compound & method & refractive index \\
\hline
PbS (at 486.2 nm) & experiment & 4.3 \\